Values from experiment

ScB12 (I4/mmm, tetragonal, X-ray density from cell) was studied experimentally, and its density equals 2.9 g/cm³. K2MgSi3O8 (second phase formed on cooling) was studied experimentally, and its density equals 2.6 g/cm³.